- C (film, trilayer graphene, to h-diamane (sp3), exfoliated three-layer film, onset on compression, 298 K): transition pressure (experimental) 34 GPa